Q: What density has been measured for CuCr2O4 (tetragonal spinel)?
A: 5.4 g/cm³.

Q: What density has been measured for Bi2Te3?
A: 7.9 g/cm³.

Q: What density has been measured for La(OH)3?
A: 4.4 g/cm³.

Q: What density has been measured for SiC?
A: 3.2 g/cm³.

Task: give the experimental result for Ca(Mn0.5Ta0.5)O3 (perovskite-type).
Answer: density 5.8 g/cm³

Q: What density has been measured for CaCO3 (calcite, approximate, 298 K)?
A: 2.7 g/cm³.

Q: What density has been measured for KCl (Fm-3m, sylvite, specific gravity of mineral)?
A: 2 g/cm³.

Task: give the experimental result for Cu(UO2)2(AsO4)2(H2O)8 (P4/nmm, metazeunerite, calculated from X-ray cell).
Answer: density 3.8 g/cm³

Task: give the experimental result for HfSiO4 (I41/amd, zircon type (hafnon), synthetic).
Answer: density 7 g/cm³

Task: give the experimental result for As (α (grey, metallic), rhombohedral, 298 K).
Answer: density 5.8 g/cm³

Q: What density has been measured for TiO2 (I41/amd, anatase, natural mineral, specific gravity)?
A: 3.9 g/cm³.

Q: What density has been measured for MgCl2(H2O)6 (bischofite)?
A: 1.6 g/cm³.

Q: What density has been measured for Nb2O5 (P2, H, 298 K)?
A: 4.5 g/cm³.

Task: give the experimental result for SnO2 (P42/mnm, rutile).
Answer: density 7 g/cm³

Task: give the experimental result for Np2O5 (P21/c, monoclinic).
Answer: density 8.2 g/cm³

Q: What density has been measured for LiIn(WO4)2 (X-ray density)?
A: 7.4 g/cm³.

Q: What density has been measured for CaMg(CO3)2?
A: 2.9 g/cm³.

Task: give the experimental result for UO3 (γ, monoclinic).
Answer: density 8 g/cm³

Task: give the experimental result for GdC2.
Answer: density 6.9 g/cm³

Task: give the experimental result for Be3P2 (I41/acd, tetragonal).
Answer: density 2.2 g/cm³

Task: give the experimental result for Li3PO4 (Pmn21, powder, β, X-ray density).
Answer: density 2.5 g/cm³

Q: What density has been measured for F (monoclinic)?
A: 2 g/cm³.

Task: give the experimental result for Ge11Sb2Te14 (cubic, calculated from X-ray cell).
Answer: density 6.3 g/cm³

Task: give the experimental result for NaO2 (cubic (II), below -50 C).
Answer: density 2.2 g/cm³